Values from experiment

composition	density (experimental) [g/cm³]
Fe(OH)SO4(H2O)5 (fibroferrite)	1.85
In2O3 (film, ion-beam sputtered at 600 eV, 98.6% dense)	7.03
CeO2 (polycrystal, cubic, 294 K)	7.13
BaSiO3	4.4
Nb (bcc)	8.56
Na3AlF6 (α, cryolite)	2.97
KSCN (298 K)	1.88
V2O3 (R-3c, corundum, 295.15 K)	4.843
Ar (solid, solid at melting point, 83.78 K)	1.623
C (Fd-3m, diamond, type IIa)	3.51
Si (high resistivity)	2.33
YF3 (Pnma, orthorhombic)	5.069
Pt0.848Ir0.152 (polycrystal, annealed, Pt-15 wt% Ir)	21.57
InP (F-43m, zincblende)	4.78
FeSb2 (Pnnm, loellingite, 298 K)	8.154
Si (whisker)	2.33
Pu (Fm-3m, δ, fcc, high-temperature phase)	15.92
Cu3AsSe4	5.61
(NH4)2SiF6 (cryptohalite, 298 K)	2.011
MgF2 (tetragonal)	3.148
Ho (293 K)	8.797
CaZnSiO4(H2O) (Cc, clinohedrite)	3.3
SiO2 (amorphous, fused silica, high purity, unirradiated)	2.2002
MgAl2O4 (theoretical density)	3.578